Laboratory data

TiB2 (film, approximate composition, RF magnetron sputtered, 5 um on Cr steel, 0.25 N load) by measurement -> Vickers hardness 37.2 GPa
Si ((110) face, 50 g load) by measurement -> Vickers hardness 11.3 GPa
Zn0.3Cd0.7Te (25 g load) by measurement -> Vickers hardness 1 GPa
Cu (Fm-3m, soft annealed) by measurement -> Vickers hardness 0.5 GPa
Si3N4 (ceramic, β) by measurement -> Vickers hardness 25 GPa
Nb (298 K) by measurement -> Vickers hardness 1.32 GPa
Ti (microhardness at about 0.3 N load, approximate value) by measurement -> Vickers hardness 3.2 GPa
BN (cubic) by measurement -> Vickers hardness 49 GPa
Al6Si2O13 (ceramic, mullite, as received, load 4.90 N) by measurement -> Vickers hardness 12.8 GPa
AlN (ceramic) by measurement -> Vickers hardness 10.8 GPa
MgCaSi2O6 (diopside, load 0.98 N) by measurement -> Vickers hardness 7.7 GPa
SiC0.59N0.94 (amorphous, polymer-derived, 293 K) by measurement -> Vickers hardness 13 GPa
Ti0.2257Zr0.1804Nb0.1939N0.4000 (film, fcc, vacuum-arc nanocrystalline coating, 0.05 kgf load) by measurement -> Vickers hardness 40.21 GPa
ThO2 (fcc) by measurement -> Vickers hardness 9.5 GPa
ZnS (FLIR grade) by measurement -> Vickers hardness 2.3 GPa
Y3Al5O12 (ceramic, approximate) by measurement -> Vickers hardness 13.5 GPa